Values from experiment

compound, source, bond length [Å]
"NaKThF6 (P-3, shared (bridging) F, first set, for Th-F)", experimental, 2.4
"ZrI4 (γ, shortest of the inequivalent bonds, for Zr-I)", experimental, 2.693